Take the band gap of BiTaO4 to be approximately 2.7 eV. For K0.5Bi0.5TiO3, E_g = 3.01 eV.